[experimental] Se (amorphous, same from 100 Hz to 25 GHz, 298 K): static permittivity = 6
[experimental] KH2AsO4 (constant strain (clamped), along c): static permittivity = 20.6
[experimental] Sm0.5Na0.5TiO3 (ceramic, at microwave frequency): static permittivity = 80
[experimental] BN (pyrolytic, textured; microwave substrate value, along c): static permittivity = 3.4
[experimental] ZnO (hexagonal 6mm, clamped (constant strain), in the basal plane): static permittivity = 8.55
[experimental] C (diamond): static permittivity = 5.68
[experimental] SiO2 (amorphous, film, thermal oxide of silicon): static permittivity = 3.9
[experimental] SiC (15R, along c, 300 K): static permittivity = 10.09
[experimental] LiIO3 (α, hexagonal, neither constant stress nor constant strain, in the basal plane, 273 K): static permittivity = 8.25
[experimental] Be3Al2Si6O18 (P6/mcc, beryl, doped with 0.5% Cr): static permittivity = 6
[experimental] Na2HAsO4(H2O)12 (monoclinic, second principal value): static permittivity = 5.91
[experimental] Al2O3 (rhombohedral, along c, 298 K): static permittivity = 11.54
[experimental] Na0.99Ca0.01Al1.01Si2.99O8 (plagioclase, radio frequencies, natural mineral): static permittivity = 5.55
[experimental] MnNb2O6 (columbite, low frequency, along b, 298 K): static permittivity = 16.1
[experimental] LiTaO3 (constant stress, along c): static permittivity = 43.4
[experimental] KNO3 (at 1 MHz, 293 K): static permittivity = 5.6